Values from experiment

compound	formation enthalpy (measured) [kJ/mol]
RaSO4 (298 K)	-1471.1